Laboratory data

## LiI (Fm-3m, sodium chloride structure)
Measured results
Schottky defect formation energy: 102.4 kJ/mol